## Ca2MgSi2O7 (P-421m, åkermanite)
Experimental results
unit cell: a = 7.82 Å, c = 5.02 Å

## La(OH)2Cl (1s monoclinic)
Experimental results
unit cell: a = 6.325 Å

## Rb2KFeF6 (Fm-3m, cubic elpasolite)
Experimental results
unit cell: a = 8.867 Å

## (CaO(Fe2O3)6)97(La2O3)3 (P63/mmc, magnetoplumbite)
Experimental results
unit cell: a = 5.882 Å, c = 22.94 Å

## Ce6Ni6P17 (bcc)
Experimental results
unit cell: a = 10.114 Å

## K8Yb3(Si6O16)2(OH) (triclinic cell)
Experimental results
unit cell: a = 6.808 Å, b = 11.434 Å, c = 11.449 Å

## S (rhombohedral)
Experimental results
unit cell: a = 10.9 Å, c = 4.27 Å

## EuCu2.5Ge1.5 (I4/mmm, CeAl2Ga2 type)
Experimental results
unit cell: a = 4.187 Å, c = 10.116 Å